| compound | static permittivity, experimental |
|---|---|
| EuF2 (Fm-3m, fluorite) | 7 |
| Sn (α, 300 K) | 24 |
| BaTiO3 (constant stress, [111]-poled multidomain, 80 um domains, along [111], 298 K) | 1299 |
| LiH (not a low-temperature value) | 12.9 |
| Al2O3 (trigonal, in the basal plane) | 9.4 |
| ZnO (along c) | 8.49 |
| PbMg0.2367Nb0.4733Ti0.29O3 (ceramic) | 4500 |
| ZnTa2O6 (ceramic, at microwave frequency) | 38 |
| CuCl (cubic) | 8 |
| LiNbO3 (trigonal 3m, clamped, along c) | 28 |
| Ge (Fd-3m, diamond) | 15.6 |
| Pb(Mg0.2333Nb0.4667Ti0.3)O3 (clamped (constant strain), eps33) | 1000 |